In the laboratory, K3Sb (congruent) shows a melting point of 812 °C.
According to lab measurements, TiBe12 (incongruent, peritectic) has a melting point of 1590 °C.
According to lab measurements, Er (P63/mmc, hcp) has a melting point of 1530 °C.
In the laboratory, Ba2.67La0.33Sn0.67Sb2.33Se8 (orthorhombic) shows a melting point of 697 °C.
According to lab measurements, RhSb3 (Im-3, skutterudite) has a melting point of 900 °C.
According to lab measurements, K3ThCl7 has a melting point of 705 °C.
According to lab measurements, SOCl2 has a melting point of -104 °C.
In the laboratory, UCu5 (incongruent (peritectic)) shows a melting point of 1050 °C.
In the laboratory, La2O3 shows a melting point of 2310 °C.
In the laboratory, NH4GaCl4 shows a melting point of 275 °C.
According to lab measurements, ZrBr4 (under elevated pressure, sublimes at 1 atm) has a melting point of 450 °C.
In the laboratory, (NH3OH)2SO4 shows a melting point of 170 °C.
According to lab measurements, Ge3As2Te6 (trigonal, incongruent) has a melting point of 476 °C.
In the laboratory, Ti2Ni (incongruent, peritectic) shows a melting point of 1020 °C.
In the laboratory, K0.67Ba0.33Ga1.33Ge2.67O8 (C2/m, powder, C2/m feldspar) shows a melting point of 1160 °C.
In the laboratory, CdSn2S5 (congruent) shows a melting point of 800 °C.